Laboratory data

Experiments find that SiO2 (amorphous, film, mean, plasma oxide on c-Si, after post-metallization anneal) has a breakdown field of 5.3 MV/cm.